{"formula": "Co (hexagonal, K1, 298 K)", "source": "experimental", "magnetic anisotropy constant [MJ/m³]": 0.41}
{"formula": "Fe0.25Co0.25Ni0.5 (K1, 473 K)", "source": "experimental", "magnetic anisotropy constant [MJ/m³]": 0.0004}
{"formula": "Co (film, cubic, volume part of fourfold in-plane anisotropy, ultrathin epitaxial (001) films on Cu(001), covered with 2 ML Cu, 298 K)", "source": "experimental", "magnetic anisotropy constant [MJ/m³]": -0.22}
{"formula": "Ti0.18Fe2.82O4 (K1, 300 K)", "source": "experimental", "magnetic anisotropy constant [MJ/m³]": -0.0192}